## Fe (austenite (γ), for Ti)
Lab-measured results
diffusion prefactor D0: 0.15 cm²/s

## Ti (beta, first of two exponential terms, for Ni, 1203 to 1923 K)
Lab-measured results
diffusion prefactor D0: 0.0092 cm²/s

## Fe (Fm-3m, fcc (gamma), for Ni)
Lab-measured results
diffusion prefactor D0: 0.8 cm²/s

## Fe (Fm-3m, γ, solid solution, for N)
Lab-measured results
diffusion prefactor D0: 0.107 cm²/s